Laboratory data

K2S2O6 was studied experimentally, and its density equals 2.278 g/cm³.

As measured, AgCl (chlorargyrite, from specific gravity) is found to have a density of 5.55 g/cm³.

As measured, Y2(SO4)3(H2O)8 is found to have a density of 2.535 g/cm³.

AgFe2S3 (Pmmn, argentopyrite) was studied experimentally, and its density equals 4.27 g/cm³.